Laboratory data

| compound | transition pressure [GPa], lab-measured |
|---|---|
| Fe2SiO4 (α (olivine), to γ (spinel), 1073 K) | 4.8 |
| RbBr (Fm-3m, rock-salt, to CsCl structure, approximate) | 0.4903 |